Experimental results

[measured] Cd4Sb3 (β, monoclinic): electron mobility = 1000 cm²/(V s)
[measured] GaAs (approximate, low-field, 298 K): electron mobility = 8000 cm²/(V s)
[measured] SiC (P63mc, 4.2e+16 carriers per cm³, 6H, n-type, sublimation-grown bulk): electron mobility = 255 cm²/(V s)
[measured] InN (P63mc, wurtzite, 300 K): electron mobility = 1100 cm²/(V s)
[measured] ZnO (film, 4.4e+20 carriers per cm³, Al-doped, textured, hollow cathode sputtered): electron mobility = 49.5 cm²/(V s)
[measured] CdCr2Se4 (Fd-3m, spinel, 300 K): electron mobility = 7 cm²/(V s)
[measured] HgI2 (α (red, tetragonal)): electron mobility = 100 cm²/(V s)
[measured] Cd0.23Hg0.77Te (film, 4e+17 carriers per cm³, n-type at 300 K, p-type at 40 K, MBE at 170 C, Hall, 300 K): electron mobility = 2000 cm²/(V s)
[measured] C (Fd-3m, film, diamond, n-type, P-doped homoepitaxial CVD layer, highest value obtained, Hall, 298 K): electron mobility = 240 cm²/(V s)
[measured] SnO2 (typical single-crystal value, 300 K): electron mobility = 240 cm²/(V s)
[measured] GaAs (4e+15 carriers per cm³, typical high-purity Czochralski-grown; listed density is impurity atoms): electron mobility = 7000 cm²/(V s)
[measured] Si (low-field): electron mobility = 1400 cm²/(V s)